Reported measurements

When Ba3Zn2Fe24O41 (P63/mmc, Z-type hexagonal ferrite (Zn2Z), 298 K) is measured, the magnetic anisotropy constant is 0.076 MJ/m³.
When Fe0.1Co0.1Ni0.8 (473 K) is measured, the magnetic anisotropy constant is -0.0002 MJ/m³.
Researchers measured Fe0.1Co0.1Ni0.8 (K1; composition in %, 293 K) and found that its magnetic anisotropy constant is -0.0002 MJ/m³.
When Ca3Fe3.4V1.5Sc0.1O12 (garnet, 293 K) is measured, the magnetic anisotropy constant is -7.6e-05 MJ/m³.